Reported measurements

According to lab measurements, B (mean value) has a Debye temperature of 1250 K.
According to lab measurements, Fe (fit where Cv is about half the Dulong-Petit value, calorimetric) has a Debye temperature of 420 K.